Some typical values of the band gap are 0 eV for V3Re and 0.12 eV for hexavanadium tridecaoxide.